Experimental results

As measured, Be (P63/mmc, polycrystal, hcp α, 99.9% pure, 600 K) is found to have a thermal conductivity of 120 W/(m K).
SiC (773 K) was studied experimentally, and its thermal conductivity equals 25.9 W/(m K).